Measured properties

TiO2 (Pbca, brookite, mineral specific gravity) | measured | density 4.1 g/cm³
MnHPO4(H2O)3 (Pbca) | measured | density 2.3 g/cm³
Na2Pd3O4 (Immm, orthorhombic, X-ray density) | measured | density 6.49 g/cm³
Dy7C2I12 (R-3, 293 K) | measured | density 6.249 g/cm³
KAlSi3O8 (high sanidine) | measured | density 2.56 g/cm³
Cr (given as specific gravity) | measured | density 7.19 g/cm³
Na2B4O7(H2O)10 (borax, particle specific gravity) | measured | density 1.7 g/cm³
Ni (approximate average value, 277 K) | measured | density 8.9 g/cm³